Laboratory data

composition & method & band gap [eV] \\
\hline
Bi0.67Ba0.33Fe0.67Ti0.33O3 (ceramic, approximate) & experiment & 2.6 \\
ZnSe (cubic, bulk) & experiment & 2.7 \\
ZnTe (F-43m, sphalerite) & experiment & 2.3 \\
GaAs (F-43m, zincblende, close to 0 K, 0 K) & experiment & 1.5 \\
ZnS (F-43m, zincblende, 300 K) & experiment & 3.7 \\
RbF (Fm-3m, NaCl structure) & experiment & 10.3 \\
LaTaON2 (distorted perovskite) & experiment & 2.0 \\
Os2Si3 (orthorhombic Ru2Si3 type, direct, 300 K) & experiment & 2.3 \\
CrSi2 (p-type) & experiment & 0.3 \\
CuGaSe2 & experiment & 1.7 \\
EuO (cubic) & experiment & 1.1 \\
AgGaGeS4 & experiment & 2.8 \\